composition, source, band gap [eV]
SnI2, measured, 2.4
"KTaO3 (interband Faraday rotation, 296 K)", measured, 3.77